Experimental results

Au (at 700 nm, mainly polished surfaces, 298 K) was studied experimentally, and its reflectance equals 92 %.